Experimental results

Sb2S3 (film, at 5000 nm, evaporated film) | experimental | refractive index 2.7